Reported measurements

By experiment, one obtains for ReF6 (cubic) a melting point of 291.8 K.

By experiment, one obtains for Al2O3 (R-3c, sapphire, whiskers) a melting point of 2355 K.

Measurements on SrCl2 yield a melting point of 1148 K.

By experiment, one obtains for Co0.68Nb0.32 (Fd-3m, C15 Laves, congruent) a melting point of 1753 K.

By experiment, one obtains for Fe0.60Co0.40 (γ, liquidus) a melting point of 1757 K.

Measurements on CdTlP3O9 (incongruent) yield a melting point of 962 K.

Measurements on Ti yield a melting point of 1930 K.

Measurements on H2O (ice, ice point, air-saturated water at 101325 Pa) yield a melting point of 273.15 K.

Measurements on Al2O3 (hexagonal) yield a melting point of 2325 K.

By experiment, one obtains for EuS (Fm-3m, cubic) a melting point of 2831 K.

By experiment, one obtains for LiH (recommended value for pure LiH, extrapolated from binary mixtures) a melting point of 965 K.

By experiment, one obtains for (PCl4)(PF6) (approximate) a melting point of 403 K.

Measurements on CaO yield a melting point of 3183 K.

By experiment, one obtains for Re2O7 (orthorhombic) a melting point of 574.7 K.

By experiment, one obtains for Cs2O3 a melting point of 775 K.

Measurements on TaC yield a melting point of 4270 K.